Experimental results

Q: What unit cell has been measured for Li2NiF4 (powder, cubic)?
A: a = 8.313 Å.

Q: What unit cell has been measured for TiBr2 (P-3m1, CdI2 type)?
A: a = 3.629 Å, c = 6.492 Å.

Task: give the experimental result for LiGd3GeS7 (hexagonal).
Answer: unit cell a = 9.9 Å, c = 5.753 Å

Q: What unit cell has been measured for Y2FeBe2Si2O10 (gadolinite-(Y), natural sample)?
A: a = 10 Å, b = 7.565 Å, c = 4.768 Å.

Task: give the experimental result for Fe4N (γ' (fcc)).
Answer: unit cell a = 3.795 Å

Task: give the experimental result for Mn5Si3 (P63/mcm, Mn5Si3 type).
Answer: unit cell a = 6.91 Å, c = 4.814 Å

Q: What unit cell has been measured for Na2Al2Si3O10(H2O)3 (paranatrolite, pseudo-orthorhombic cell)?
A: a = 19.07 Å, b = 19.13 Å, c = 6.58 Å.

Task: give the experimental result for Ca2MgSi2O7 (P-421m, akermanite, synthetic).
Answer: unit cell a = 7.829 Å, c = 5.005 Å

Q: What unit cell has been measured for CuAl2 (θ′ (tetragonal))?
A: a = 5.71 Å, c = 5.8 Å.

Task: give the experimental result for TaTe4 (average tetragonal subcell, superlattice ignored).
Answer: unit cell a = 6.51 Å, c = 6.81 Å

Q: What unit cell has been measured for As (orthorhombic, black phosphorus type)?
A: a = 3.65 Å.

Q: What unit cell has been measured for ReSi2 (I4/mmm, MoSi2 type, high-temperature phase)?
A: a = 3.129 Å, c = 7.674 Å.

Q: What unit cell has been measured for AcOBr (P4/nmm, PbFCl type)?
A: a = 4.29 Å, c = 7.42 Å.

Task: give the experimental result for ErNi4B (P6/mmm, 298 K).
Answer: unit cell a = 4.961 Å

Q: What unit cell has been measured for Ca0.18Mg0.78Fe1.04Si2O6 (low pigeonite, 297 K)?
A: a = 9.706 Å, b = 8.95 Å, c = 5.246 Å.

Task: give the experimental result for Mg2MnO2(BO3) (orthopinakiolite).
Answer: unit cell a = 18.357 Å, b = 12.591 Å, c = 6.068 Å

Task: give the experimental result for V2Ga5 (P4/mbm, Mg2Hg5 type).
Answer: unit cell c = 2.7 Å

Q: What unit cell has been measured for Ag2HgI4 (E3_1)?
A: a = 6.35 Å.

Task: give the experimental result for Hf2Rb(PO4)3 (R-3c, rhombohedral).
Answer: unit cell a = 8.63 Å, c = 24.34 Å

Q: What unit cell has been measured for Y2O2Bi (I4/mmm, polycrystal, ThCr2Si2 type, reduced with Y, 75 mol% purity)?
A: a = 3.873 Å, c = 13.186 Å.

Q: What unit cell has been measured for UPt3 (P63/mmc, MgCd3 type)?
A: a = 5.76 Å.

Q: What unit cell has been measured for LaPO4 (hexagonal)?
A: a = 7.1 Å, c = 6.48 Å.

Q: What unit cell has been measured for YbNi2 (Fd-3m, MgCu2 type (C15))?
A: a = 7.099 Å.

Q: What unit cell has been measured for SrMoO3 (perovskite)?
A: a = 3.975 Å.